By experiment, one obtains for Pt0.442Rh0.558 (400 K) a thermal conductivity of 51.9 W/(m K).
Measurements on Al2O3 (R-3c, sapphire, 77 K) yield a thermal conductivity of 962 W/(m K).
By experiment, one obtains for CrSi (80 K) a thermal conductivity of 15.2 W/(m K).
Measurements on Pb (solid at melting point, 601 K) yield a thermal conductivity of 30 W/(m K).
Measurements on Al2O3 (in the basal plane, 1873 K) yield a thermal conductivity of 7 W/(m K).
Measurements on Cu (oxygen-free, as rolled) yield a thermal conductivity of 391 W/(m K).
Measurements on SiC (ceramic, 2% porosity, 1% BeO added, 300 K) yield a thermal conductivity of 270 W/(m K).
Measurements on Ag0.9963Au0.0037 (100 K) yield a thermal conductivity of 360 W/(m K).